Values from experiment

When Ag (film, at 385 nm, evaporated on quartz, 293 K) is measured, the reflectance is 81 %.
Researchers measured Cu (film, at 10000 nm) and found that its reflectance is 98 %.
Researchers measured Bi2Te3 (R-3m, at 400 nm, tellurobismuthite, R2 of bireflectance pair, polished section) and found that its reflectance is 61 %.
When Al (at 500 nm, fcc, 99.5% commercial purity) is measured, the reflectance is 90 %.
Researchers measured Bi (at 470 nm, native bismuth) and found that its reflectance is 62 %.
Researchers measured Cu2Sb (P4/nmm, at 400 nm, cuprostibite, R1 of anisotropic polished section, natural mineral) and found that its reflectance is 56 %.
Researchers measured MnO2 (P42/mnm, at 600 nm, pyrolusite, unpolarised light, mean over natural mineral samples) and found that its reflectance is 30 %.
When Pd (at 550 nm, specular) is measured, the reflectance is 60 %.
When Ir (at 750 nm, specular) is measured, the reflectance is 78 %.
When Bi7Te3 (R-3m, at 640 nm, hedleyite, R1 of anisotropic polished section, natural mineral) is measured, the reflectance is 67 %.
When Cu (at 625 nm, native copper, mean, unpolarised) is measured, the reflectance is 91 %.
When CuSe (at 650 nm, klockmannite, in the basal plane) is measured, the reflectance is 9.3 %.